Values from experiment

compound	density (measured) [g/cm³]
BaMg(CO3)2 (norsethite, 298 K)	3.8
CdTe (F-43m, zincblende, 300 K)	5.8
Cu2ZnSiS4 (β, orthorhombic, 180 K)	4
Rb2LiLaBr6 (Fm-3m, elpasolite, Ce-doped)	3.9
Zn(OH)2 (ε)	3.1
CsNdSiS4 (orthorhombic, calculated from X-ray cell)	3.8
Ta2N (hexagonal)	16
ThGeO4 (I41/a, scheelite (α))	8.1
SiO2 (amorphous, fused quartz, quartz fibre)	2.2
DyCrS3 (Pbca, orthorhombic, Pcab setting)	5.6
LaGa0.43Sn0.39Sb2 (LaSn0.75Sb2 type, orthorhombic, X-ray density)	6.8
SiO2 (C2/c, coesite, X-ray density)	2.9
Ta (technically pure, 298 K)	17
U3Si (I4/mcm, body-centered tetragonal)	16
N2 (solid, solid at melting point)	0.94
W (commercially pure, 298 K)	19
Rh2O3 (rhombohedral Al2O3 type)	8.2
Pb(OH)Cl (paralaurionite, specific gravity, 288 K)	6
KAl3(SO4)2(OH)6 (alunite, calculated from X-ray cell)	2.8
Yb (high-temperature form above 789 C)	6.5
FeAsTe (P21/c, arsenopyrite type, 298 K)	8
Mg5Si2O8F2 (chondrodite, X-ray density)	3.2
BaMnF4 (Cmc21, X-ray density)	4.7
SiSe2 (Ibam)	3.6